Laboratory data

- C (diamond): Young's modulus (lab-measured) 1171 GPa
- Al (220 K): Young's modulus (lab-measured) 73.1 GPa
- Si3N4 (polycrystal): Young's modulus (lab-measured) 357 GPa
- TaBe12 (polycrystal, pressed, 96.0% dense, 1793 K): Young's modulus (lab-measured) 61.1 GPa
- SiC (ceramic, α, sintered, secant modulus, not corrected for porosity, 1773 K): Young's modulus (lab-measured) 310 GPa
- W (Im-3m, bcc, in tension): Young's modulus (lab-measured) 414 GPa
- Si3N4 (ceramic, pressure-sintered engineering ceramic with sintering aids): Young's modulus (lab-measured) 310 GPa
- Cd (maximum over crystal directions): Young's modulus (lab-measured) 81.4 GPa
- BeO (whisker, 298 K): Young's modulus (lab-measured) 352 GPa
- Ni: Young's modulus (lab-measured) 197 GPa
- Ni (293 K): Young's modulus (lab-measured) 193 GPa
- AlN (ceramic, >99.6% purity): Young's modulus (lab-measured) 310 GPa
- PbMoO4: Young's modulus (lab-measured) 66 GPa
- Al2O3 (whisker, along its axis, along [1120], 298 K): Young's modulus (lab-measured) 420 GPa
- Yb (β, 298 K): Young's modulus (lab-measured) 23.9 GPa
- Pt (polycrystal, drawn, 298 K): Young's modulus (lab-measured) 155.08 GPa
- LiF (crystal with (100) cleavage plane): Young's modulus (lab-measured) 90 GPa
- C (P63/mmc, graphite, along c, 298 K): Young's modulus (lab-measured) 36.5 GPa
- ZrSiO4 (zircon, 298 K): Young's modulus (lab-measured) 165 GPa
- Na (bcc, along [111]): Young's modulus (lab-measured) 14.1 GPa
- Nb (along [100], 298 K): Young's modulus (lab-measured) 152 GPa
- Al6Si2O13 (ceramic, mullite): Young's modulus (lab-measured) 246 GPa
- ZnS: Young's modulus (lab-measured) 96.5 GPa
- Si (film, LPCVD polysilicon, undoped, deposited at 620 °C, as deposited): Young's modulus (lab-measured) 151 GPa